ThPt4Ge12 (polycrystal, filled skutterudite) was studied experimentally, and its superconducting temperature equals 4.62 K.
Nb3Ge (Pm-3n, A15, splat cooled, rather disordered) was studied experimentally, and its superconducting temperature equals 17 K.
YBa2Cu3O7 (untwinned, oxygen content 7-delta) was studied experimentally, and its superconducting temperature equals 90.5 K.
As measured, UBe13 is found to have a superconducting temperature of 0.93 K.
As measured, TaNb2HfZrTi (Im-3m, polycrystal, bcc, spark-plasma-sintered, minor Fe-based impurity phases) is found to have a superconducting temperature of 7.83 K.
As measured, Y0.88Ca0.12Ba2Cu3O6.785 is found to have a superconducting temperature of 83 K.
As measured, Mo0.305U0.695 (Im-3m, γ, A2) is found to have a superconducting temperature of 1.97 K.
Pt0.02U0.98 was studied experimentally, and its superconducting temperature equals 0.87 K.
YBa2Cu3O7 was studied experimentally, and its superconducting temperature equals 92.2 K.
As measured, Nb3Ga (Pm-3n, A15, quenched) is found to have a superconducting temperature of 20.3 K.
As measured, ErRh4B4 (upper transition; re-entrant, normal again below 0.92 K) is found to have a superconducting temperature of 8.5 K.
As measured, Pt2Y (C15) is found to have a superconducting temperature of 1.57 K.
As measured, NbN0.96 (Fm-3m, NaCl type) is found to have a superconducting temperature of 15.6 K.
NbC was studied experimentally, and its superconducting temperature equals 10.1 K.
YBa2Cu3O7 (film, optimum quasi-epitaxial film, 100-500 nm thick) was studied experimentally, and its superconducting temperature equals 90 K.
Bi2Sr2CuO6 (from copper-rich off-stoichiometric melt) was studied experimentally, and its superconducting temperature equals 12 K.